Experiment gives Ni(OH)2 (P-3m1, CdI2 type, bulk) a Néel temperature of 25.75 K.

Experiments find that Ca2Fe1.5Ga0.5O5 has a Néel temperature of 560 K.

Experiments find that DyBa2Cu3O7 (oxygen content 7-x) has a Néel temperature of 0.9 K.

Experiments find that K0.85Fe1.54Se2 has a Néel temperature of 280 K.